Reported measurements

compound, source, Knoop hardness [kgf/mm²]
B4C (typical value), experimental, 2800
"SiO2 (amorphous, fused silica, 100 g load)", experimental, 500
"HfN (film, reactively evaporated on stainless steel at 550 C, 0.18 Pa)", experimental, 2325
"NaAlSi3O8 (albite, 25 g load)", experimental, 490
"SiO2 (P3221, α-quartz)", experimental, 955
"SiO2 (quartz, 100 g load, average)", experimental, 820
AlAs, experimental, 490
"TlBr0.42I0.58 (Pm-3m, CsCl type)", experimental, 40
"W (Im-3m, (001) face, bcc, along [100])", experimental, 409
ZrC (approximate), experimental, 2600
"Ca2La8(SiO4)6O2 (oxyapatite, 200 g load)", experimental, 857
"C (polycrystal, diamond, 100 g load)", experimental, 7000
"MgAl2O4 (ceramic, spinel, 0.1 kgf load, dense)", experimental, 1700
"Se (hexagonal, perpendicular to the chains)", experimental, 29
TaZr2C3 (100 g load), experimental, 1710
"Al2O3 (corundum, approximate value)", experimental, 2100
"Y2O3 (polycrystal, Raytran yttria)", experimental, 650
"MgO (Fm-3m, rock-salt)", experimental, 816
"ZnS (polycrystal, hot-pressed)", experimental, 354
"V (Im-3m, (111) face, bcc, along [1-10])", experimental, 79
NaCl (along <100>), experimental, 18.2
InAs (298 K), experimental, 330
"CdS ((10-10) face, 25 g load, indenter parallel to [0001])", experimental, 55
"Mo2C ((2-1-10) face, 100 g load, long diagonal parallel to c, as-grown, 298 K)", experimental, 1230